Measured properties

By experiment, one obtains for Mn2O3 (Ia-3, bixbyite, 298 K) a unit cell of a = 9.411 Å.
By experiment, one obtains for NH4HSO4 (triclinic, P1, 133 K) a unit cell of b = 4.56 Å, c = 15.15 Å.
Measurements on Ni4B3 (monoclinic m-Ni4B3) yield a unit cell of a = 6.43 Å, b = 4.882 Å, c = 7.818 Å.
Measurements on SmFe10Cr2 (I4/mmm, ThMn12 type) yield a unit cell of a = 8.496 Å, c = 4.76 Å.
By experiment, one obtains for Bi2Te3 (powder, tellurobismuthite, natural mineral, trace Se) a unit cell of a = 4.38 Å, c = 30.6 Å.
Measurements on ErMn2Ge2 (I4/mmm, powder, ThCr2Si2 type) yield a unit cell of a = 3.973 Å, c = 10.798 Å.
By experiment, one obtains for P (black (A17)) a unit cell of a = 3.32 Å, b = 4.39 Å, c = 10.52 Å.
By experiment, one obtains for K2AgBi(NO2)6 (J2_1 or related) a unit cell of a = 10.97 Å.
By experiment, one obtains for NpF3 (P-3c1, powder, LaF3 type, along c) a unit cell of c = 7.288 Å.
By experiment, one obtains for CuNd3SiS7 (hexagonal) a unit cell of c = 5.7 Å.
Measurements on AgTe (empressite) yield a unit cell of a = 8.9 Å, b = 20.07 Å, c = 4.62 Å.
Measurements on CaSO4(H2O)2 (gypsum, I2/a cell) yield a unit cell of c = 6.527 Å.
Measurements on KAlSi2O6 (Ia-3d, cubic leucite, above 325 C) yield a unit cell of a = 13.4 Å.
Measurements on InPO4(H2O)2 (α, orthorhombic) yield a unit cell of a = 10.36 Å, b = 8.84 Å, c = 10.19 Å.
By experiment, one obtains for OsSi2 (monoclinic, OsGe2 type) a unit cell of a = 8.77 Å, b = 3 Å, c = 7.38 Å.
Measurements on TlAsS2 (lorandite) yield a unit cell of a = 12.27 Å, b = 11.34 Å, c = 6.11 Å.
Measurements on CuBiS2 (emplectite (F5_6)) yield a unit cell of a = 6.13 Å, b = 3.89 Å, c = 14.51 Å.
Measurements on Li4Mn5O12 (spinel type) yield a unit cell of a = 8.19 Å.
Measurements on Y3Ni13B2 (P6/mmm, 298 K) yield a unit cell of a = 4.942 Å.
Measurements on CaMg2Ni9 (R-3m, LaMg2Ni9 type) yield a unit cell of a = 4.925 Å, c = 23.787 Å.
By experiment, one obtains for MnNb2O6 (columbite) a unit cell of b = 5.757 Å.
By experiment, one obtains for ErRe2 (P63/mmc, MgZn2 type (C14)) a unit cell of a = 5.363 Å, c = 8.758 Å.
Measurements on BeRbPO4 (room-temperature form, tridymite-like) yield a unit cell of a = 8.63 Å, b = 8.58 Å, c = 5.01 Å.
By experiment, one obtains for MgSiO3 (powder, enstatite (orthorhombic), 298 K) a unit cell of a = 8.819 Å, b = 18.221 Å, c = 5.18 Å.